The valence and conduction bands of TlGaSnSe₄ are separated by about 1.95 eV. Cs₂SnI₃Br₃ has a 1.43 eV band gap. Lead tin fluoride (PbSnF₄) is a wide-gap material whose band gap is 3.5 eV. Dicalcium stannide has a band gap of approximately 0.9 eV. What is the band gap of SnMo₆S₆Se₂? It has none, as it is a metal. E_g(tin(II) bromide) = 3.4 eV.